Experiment gives Ag0.990Pd0.010 (99 wt% Ag, 300 K) a resistivity of 2.049 μΩ cm.

Experiments find that Sn (293 K) has a resistivity of 11.5 μΩ cm.

Experiment gives Pt0.798Ir0.202 (Pt-20 wt% Ir) a resistivity of 31 μΩ cm.

Experiments find that Sn (foil) has a resistivity of 11.2 μΩ cm.

Experiment gives Cd (drawn, 291 K) a resistivity of 7.54 μΩ cm.

Experiment gives Ti0.948Sn0.052 (polycrystal, quenched from 1300 C, 298 K) a resistivity of 129 μΩ cm.

Experiments find that Ir (1973 K) has a resistivity of 48.3 μΩ cm.

Experiment gives Cu (electrical conductivity, high purity, 293 K) a resistivity of 1.67 μΩ cm.